Reported measurements

In the laboratory, Nb (for S, 1643 to 2043 K) shows an activation energy of diffusion of 73.1 kcal/mol.

In the laboratory, Cu (polycrystal, for Cu, 1123 to 1323 K) shows an activation energy of diffusion of 49.56 kcal/mol.

According to lab measurements, Co0.9974Si0.0026 (for Ni, 1045 to 1321 K) has an activation energy of diffusion of 64.3 kcal/mol.

In the laboratory, Ni0.515Al0.485 (for Co, 1323 to 1623 K) shows an activation energy of diffusion of 59.9 kcal/mol.

In the laboratory, Ni0.494Al0.506 (δ, for Co, 1423 to 1623 K) shows an activation energy of diffusion of 52.5 kcal/mol.

In the laboratory, Cd0.25Mg0.75 (disordered, for Cd, 428 to 554 K) shows an activation energy of diffusion of 12.8 kcal/mol.

In the laboratory, Ni (below Curie point, for H, 523 to 623 K) shows an activation energy of diffusion of 9.6 kcal/mol.

According to lab measurements, Ag0.864Cd0.136 (for Ag, 773 to 1173 K) has an activation energy of diffusion of 40.96 kcal/mol.

In the laboratory, Ti (Im-3m, polycrystal, β, higher-energy term of two listed, for Ni, 1198 to 1873 K) shows an activation energy of diffusion of 52.5 kcal/mol.

In the laboratory, Ni0.9479Nb0.0521 (for Ni, 1303 to 1503 K) shows an activation energy of diffusion of 62.2 kcal/mol.

According to lab measurements, Ti (Im-3m, β (bcc), high-temperature range of non-Arrhenius data, single-process fit, for Mn, 1673 to 1923 K) has an activation energy of diffusion of 39.6 kcal/mol.

In the laboratory, TlAl11O17 (β-alumina, for Tl, in the basal plane) shows an activation energy of diffusion of 8.22 kcal/mol.

In the laboratory, Zr (polycrystal, β, for Be) shows an activation energy of diffusion of 31.8 kcal/mol.

According to lab measurements, ThO2 (Fm-3m, ceramic, fluorite, normal (Fickian) diffusion stage, Kr-85 introduced by ion bombardment, for Kr) has an activation energy of diffusion of 104 kcal/mol.

According to lab measurements, Nb (chemical diffusion, near 0 at.% Mo, for Mo, 2073 to 2438 K) has an activation energy of diffusion of 132 kcal/mol.

According to lab measurements, Fe (Fm-3m, gamma, chemical diffusion, 0-0.7 at% Ti, for Ti, 1348 to 1498 K) has an activation energy of diffusion of 60 kcal/mol.

In the laboratory, Au (polycrystal, for In, 973 to 1273 K) shows an activation energy of diffusion of 36.7 kcal/mol.

According to lab measurements, CaF2 (fluorite, for Ar) has an activation energy of diffusion of 44 kcal/mol.

In the laboratory, Fe (α, 0-0.1 at% C, for C, 233 to 623 K) shows an activation energy of diffusion of 19.16 kcal/mol.

According to lab measurements, Fe0.48Al0.52 (polycrystal, for Co) has an activation energy of diffusion of 67 kcal/mol.

According to lab measurements, Ag (Fm-3m, fcc, for Sn) has an activation energy of diffusion of 39.3 kcal/mol.

In the laboratory, Li (polycrystal, for Cd, 355 to 449 K) shows an activation energy of diffusion of 15 kcal/mol.

In the laboratory, Sn (bct, for Sn, along c) shows an activation energy of diffusion of 25.6 kcal/mol.

According to lab measurements, Ti (Im-3m, β, for Nb, 1173 to 1523 K) has an activation energy of diffusion of 34.9 kcal/mol.